Laboratory data

| compound | Debye temperature [K], measured |
|---|---|
| NaF (Fm-3m, NaCl structure, elastic, 298 K) | 492 |
| C (Fd-3m, diamond, Debye fit where heat capacity is half the Dulong-Petit value, calorimetric) | 1860 |
| C8KH0.8 (graphite intercalation compound, calorimetric) | 350.3 |
| H2 (hcp, para-hydrogen, low-temperature limit, extrapolated to zero pressure, calorimetric) | 120.6 |